By experiment, one obtains for Mn2Cl(OH)3 (kempite, approximate value) a density of 2.9 g/cm³.